Laboratory data

Researchers measured NiSO4 (VII, to NiSO4 VIII, read from phase diagram, 613 K) and found that its transition pressure is 117 kbar.
Researchers measured NaHF2 (to an unspecified new phase) and found that its transition pressure is 40 kbar.
When FeGeO3 (pyroxene, decomposes to Fe2GeO4 spinel + GeO2 rutile, approximate, 973 K) is measured, the transition pressure is 10 kbar.
Researchers measured Co2SiO4 (Pnma, olivine, to modified spinel, at 1200 C, 1473 K) and found that its transition pressure is 74 kbar.
When Fe2SiO4 (olivine, to spinel, 873 K) is measured, the transition pressure is 38 kbar.
Researchers measured RbBr (Fm-3m, NaCl structure, to CsCl structure (Pm3m)) and found that its transition pressure is 4.3 kbar.
Researchers measured Se (trigonal, to metallic phase, sharp resistivity drop) and found that its transition pressure is 180 kbar.
Researchers measured KNO3 (R3m, III, to KNO3 IV, 311 K) and found that its transition pressure is 4 kbar.
Researchers measured ZnO (P63mc, wurtzite, to NaCl structure) and found that its transition pressure is 100 kbar.
Researchers measured Ce (Fm-3m, γ (fcc), to α-Ce (fcc, collapsed), approximate, 298 K) and found that its transition pressure is 7 kbar.
When Ce (Fm-3m, γ (fcc), to α-Ce, isostructural fcc) is measured, the transition pressure is 7.6 kbar.
Researchers measured Si (on up-stroke) and found that its transition pressure is 125 kbar.